composition, source, unit cell
"BaZnFeF7 (low-temperature, BaMnFeF7 type)", experimental, "a = 5.44 Å, b = 10.84 Å, c = 9.08 Å"
"V3Pb (Pm-3n, A15)", experimental, a = 4.94 Å
LiCl (cF8), experimental, a = 5.13 Å
"Gd (P63/mmc, hcp, 293 K)", experimental, c = 5.78 Å